Measured properties

CoCl2(H2O)6 was studied experimentally, and its Néel temperature equals 2.3 K.
As measured, NaTbMnWO6 (P21, higher of two magnetic transitions) is found to have a Néel temperature of 15 K.
As measured, YBa2Cu2.94Fe0.06O6.3 (approximate; upper transition, k=[1/2,1/2,0]; reorders at lower T) is found to have a Néel temperature of 440 K.
As measured, Yb0.7Nd0.3FeO3 is found to have a Néel temperature of 647 K.
NdFeSi2 was studied experimentally, and its Néel temperature equals 6.5 K.
As measured, HoRh2Si2 (I4/mmm, ThCr2Si2 type, earlier literature value) is found to have a Néel temperature of 27 K.
GdBa2Cu3O7 (oxygen content 7-x) was studied experimentally, and its Néel temperature equals 2.3 K.
LaOFeAs was studied experimentally, and its Néel temperature equals 137 K.